YbS is a semiconductor whose bandgap is approximately 1.0 eV. LuMo6S8 has a bandgap of 0 eV. It is a metal.